In the laboratory, PbCO3 (cerussite) shows a heat capacity of 90 J/(mol K).
In the laboratory, Fe (293 K) shows a heat capacity of 25 J/(mol K).
In the laboratory, La (hexagonal, 298 K) shows a heat capacity of 28 J/(mol K).
In the laboratory, AlCl3(H2O)6 (298 K) shows a heat capacity of 296 J/(mol K).
In the laboratory, W (Im-3m, bcc, 293 K) shows a heat capacity of 26 J/(mol K).
According to lab measurements, LiNO3 (298.15 K) has a heat capacity of 89 J/(mol K).
According to lab measurements, CuS (covellite, 297 K) has a heat capacity of 49 J/(mol K).
According to lab measurements, Yb (Fm-3m, fcc, 298 K) has a heat capacity of 27 J/(mol K).
In the laboratory, H3BO3 (298 K) shows a heat capacity of 81 J/(mol K).
In the laboratory, Ir (323 K) shows a heat capacity of 24 J/(mol K).
According to lab measurements, Mo (listed as c_v, 293 K) has a heat capacity of 24 J/(mol K).
According to lab measurements, K2SiO3 (298.15 K) has a heat capacity of 118 J/(mol K).
According to lab measurements, HfCl4 (298 K) has a heat capacity of 120 J/(mol K).
In the laboratory, TiO2 shows a heat capacity of 55 J/(mol K).
In the laboratory, V (Im-3m, bcc, 298 K) shows a heat capacity of 25 J/(mol K).
According to lab measurements, NH4Al(SO4)2 (298 K) has a heat capacity of 226 J/(mol K).
According to lab measurements, Rb (Im-3m, bcc, 298 K) has a heat capacity of 31 J/(mol K).
In the laboratory, NaNO2 (300 K) shows a heat capacity of 66 J/(mol K).
In the laboratory, C (graphite, 293 K) shows a heat capacity of 8.1 J/(mol K).
In the laboratory, ZrSiO4 (ceramic, zircon, refractory brick, 311 K) shows a heat capacity of 101 J/(mol K).
In the laboratory, FeCO3 (chalybite (siderite)) shows a heat capacity of 88 J/(mol K).
According to lab measurements, MgCl2 (chlormagnesite, 298 K) has a heat capacity of 71 J/(mol K).
According to lab measurements, NbN (cubic) has a heat capacity of 45 J/(mol K).
According to lab measurements, Ag (at about 50 C, 323 K) has a heat capacity of 25 J/(mol K).
In the laboratory, V (300 K) shows a heat capacity of 25 J/(mol K).
According to lab measurements, Ge (Fd-3m, diamond cubic) has a heat capacity of 24 J/(mol K).
According to lab measurements, Zr (298 K) has a heat capacity of 25 J/(mol K).
In the laboratory, U (Cmcm, α, 298.15 K) shows a heat capacity of 28 J/(mol K).
In the laboratory, Be (298 K) shows a heat capacity of 17 J/(mol K).
In the laboratory, Sr2TiO4 (298 K) shows a heat capacity of 135 J/(mol K).
In the laboratory, LiNO3(H2O)3 (solid) shows a heat capacity of 258 J/(mol K).
According to lab measurements, Ho (300 K) has a heat capacity of 28 J/(mol K).